Experimental results

Researchers measured La2Cl3 (powder, Gd2Cl3 type) and found that its unit cell is a = 15.89 Å, b = 4.4 Å, c = 10.23 Å.
When ZnGeN2 (P63mc, film, wurtzite) is measured, the unit cell is a = 3.2 Å, c = 5.19 Å.
When Cd10(AsO4)6Cl2 (apatite) is measured, the unit cell is c = 6.53 Å.
Researchers measured YBa2Cu2.78Al0.22O7 (nominal O7, oxygen content not determined) and found that its unit cell is a = 3.85 Å, b = 3.86 Å, c = 11.67 Å.
Researchers measured NiFe1.5Al0.5O4 (Fd-3m, spinel) and found that its unit cell is a = 8.27 Å.
When C9GaCl3.3 (stage 1 graphite intercalation compound, c-axis identity period (layer repeat)) is measured, the unit cell is c = 9.56 Å.
Researchers measured Mn(NO3)2(H2O)4 and found that its unit cell is a = 5.38 Å, b = 27.41 Å, c = 5.8 Å.
Researchers measured Bi4Ag18O12 and found that its unit cell is a = 10.63 Å, b = 14.23 Å, c = 23.91 Å.
When Y(Fe0.89Mo0.11)12 (I4/mmm, ThMn12 type) is measured, the unit cell is a = 8.51 Å, c = 4.78 Å.
Researchers measured Ru0.75Pt0.25O2 (P42/mnm, powder, rutile) and found that its unit cell is a = 4.5 Å, c = 3.12 Å.
When NaGaSi3O8 (low albite, 298 K) is measured, the unit cell is a = 8.17 Å, b = 12.86 Å, c = 7.2 Å.
When La (α, h.c.p. (c = 12.159 A), 298 K) is measured, the unit cell is a = 3.77 Å, c = 12.16 Å.